Measured properties

Measurements on CrH yield a Curie-Weiss temperature of -247 K.

Measurements on Gd7Rh3 yield a Curie-Weiss temperature of 173 K.

By experiment, one obtains for CePdIn (Fe2P type) a Curie-Weiss temperature of -43 K.

Measurements on NaO3 yield a Curie-Weiss temperature of -246 K.

Measurements on Tm2Co3Si5 yield a Curie-Weiss temperature of -4.1 K.

By experiment, one obtains for NdRhIn5 (tetragonal, along [100]) a Curie-Weiss temperature of -32 K.

By experiment, one obtains for V5O9 (fit above the metal-insulator transition) a Curie-Weiss temperature of -18 K.

By experiment, one obtains for Rb2TbO3 (Rb2PbO3 type) a Curie-Weiss temperature of -57 K.

Measurements on PrTiO3 yield a Curie-Weiss temperature of -49 K.

By experiment, one obtains for DyAu2Si2 a Curie-Weiss temperature of -3.6 K.

Measurements on TbRh2Si2 yield a Curie-Weiss temperature of -26 K.